Al (wrought) | experimental | linear thermal expansion coefficient 23.6 10⁻⁶/K
Pb0.7Ca0.3TiO3 (ceramic, tetragonal) | experimental | linear thermal expansion coefficient -8.541 10⁻⁶/K
Al2O3 (ceramic, 99% alumina) | experimental | linear thermal expansion coefficient 6.5 10⁻⁶/K
AgCl (598 K) | experimental | linear thermal expansion coefficient 47.74 10⁻⁶/K
BaBi10B6O25 (polycrystal, crystallized glass sample) | experimental | linear thermal expansion coefficient 9.7 10⁻⁶/K
Cu3(CO3)2(OH)2 (azurite, perpendicular to b and c, from principal values, along a*, 298 K) | experimental | linear thermal expansion coefficient 14.86 10⁻⁶/K
Al2O3 (polycrystal, FP continuous fiber) | experimental | linear thermal expansion coefficient 8.1 10⁻⁶/K
Na0.59K0.41AlSiO4 (nepheline, along c, 300 K) | experimental | linear thermal expansion coefficient 19.8 10⁻⁶/K